Reported measurements

As measured, Ca3Al2(SiO4)3 (Ia-3d, grossular garnet, adiabatic, isotropic average, 300 K) is found to have a bulk modulus of 168 GPa. LiNbO3 (trigonal, Hill average of single-crystal constants, adiabatic, 298 K) was studied experimentally, and its bulk modulus equals 117 GPa. As measured, NaI (Fm-3m, rock salt, isothermal, converted from adiabatic, 295 K) is found to have a bulk modulus of 15 GPa. As measured, I2 (pressure derivative assumed 5.2) is found to have a bulk modulus of 14 GPa. As measured, MgF2 (PbCl2 type) is found to have a bulk modulus of 163 GPa. As measured, Mg3Al2Si3O12 (garnet, adiabatic) is found to have a bulk modulus of 175 GPa. As measured, CuLaO2 (R-3m, powder, delafossite, rhombohedral) is found to have a bulk modulus of 154 GPa. As measured, Fe3O4 (Fd-3m, magnetite, isothermal, K' = 5.1) is found to have a bulk modulus of 180 GPa. FeS2 (Pa-3, pyrite, adiabatic) was studied experimentally, and its bulk modulus equals 147 GPa.